Fe3Al2(SiO4)3 (almandite garnet) by measurement -> density 4.32 g/cm³